## B4C (B 1s, B-C bond, in pyrolysed adhesive, for B)
Experimental results
core-level binding energy: 188 eV

## Ag (3d5/2, screen contact gridline on solar cell, unaged, for Ag)
Experimental results
core-level binding energy: 368 eV

## HgS (4f7/2, for Hg)
Experimental results
core-level binding energy: 100.8 eV

## Ho (3d5/2, for Ho)
Experimental results
core-level binding energy: 1351 eV

## SnO2 (film, 3d5/2, air-formed oxide on Sn film, fitted sub-peak, for Sn)
Experimental results
core-level binding energy: 487.3 eV

## CaO (film, 1s, for O)
Experimental results
core-level binding energy: 528.8 eV

## Be (1s, relative to Fermi level, for Be)
Experimental results
core-level binding energy: 110.5 eV

## Ge (M3 (3p3/2), for Ge)
Experimental results
core-level binding energy: 122 eV

## CoO (Co 3p (1/2, 3/2 unresolved), for Co)
Experimental results
core-level binding energy: 61 eV

## Cs11O3Rb7 (5p3/2, Cs in Cs11O3 cluster, for Cs)
Experimental results
core-level binding energy: 11.5 eV

## AlAg2 (3d5/2, for Ag)
Experimental results
core-level binding energy: 368.7 eV

## TiC (2p1/2, for Ti)
Experimental results
core-level binding energy: 461 eV

## Pb (4d5/2, for Pb)
Experimental results
core-level binding energy: 412.2 eV

## Pt (4d3/2, for Pt)
Experimental results
core-level binding energy: 331.5 eV

## Ga2O3 (2p3/2, for Ga)
Experimental results
core-level binding energy: 1118 eV

## Eu2O3 (4f, ionization energy from vacuum level, main peak, for Eu)
Experimental results
core-level binding energy: 14.9 eV

## Cu (L3 edge (2p3/2), for Cu)
Experimental results
core-level binding energy: 932.5 eV

## Sc (2p3/2, for Sc)
Experimental results
core-level binding energy: 399 eV

## Au (4p1/2 (N2), for Au)
Experimental results
core-level binding energy: 644 eV

## LiNi0.8Co0.1Mn0.1O2 (R-3m, powder, α-NaFeO2 type, Ni 2p3/2, fitted Ni2+ component, C 1s at 284.6 eV, for Ni)
Experimental results
core-level binding energy: 853.6 eV

## LiF (film, 1s, component of mixed surface layer on Li, LiAsF6 electrolyte, for F)
Experimental results
core-level binding energy: 685.6 eV

## K2Pt(CN)4Br0.30(H2O)3.2 (4f7/2, Pt2+ component, for Pt, 153 K)
Experimental results
core-level binding energy: 72.73 eV

## V (L3 (2p3/2), for V)
Experimental results
core-level binding energy: 513 eV

## AlF3 (α, F 1s, main component, charge reference C 1s 285 eV, for F)
Experimental results
core-level binding energy: 687.4 eV

## CuO (2p3/2 main peak, for Cu)
Experimental results
core-level binding energy: 934.6 eV

## ZnO (film, O 1s, lattice oxygen component, sol-gel film, for O)
Experimental results
core-level binding energy: 529.6 eV

## Pb0.98Ga0.02Te (3d5/2, for Te)
Experimental results
core-level binding energy: 572.3 eV

## LiFePO4 (Pnma, powder, olivine, Li 1s, carbon-coated, C 1s reference 284.8 eV, for Li)
Experimental results
core-level binding energy: 55.1 eV

## Pd (3p3/2, for Pd)
Experimental results
core-level binding energy: 532.5 eV

## SrTiO3 (Pm-3m, cubic perovskite, Ti 2p3/2, main fitted peak, before Ar+ etching, for Ti, 298 K)
Experimental results
core-level binding energy: 458.06 eV

## WO3 (powder, 1s, lattice oxygen, N,S co-doped, for O)
Experimental results
core-level binding energy: 530.2 eV

## Re (4f7/2, for Re)
Experimental results
core-level binding energy: 40.5 eV